Measured properties

| compound | density [g/cm³], experimental |
|---|---|
| BaO2(H2O2)2 (α) | 3.629 |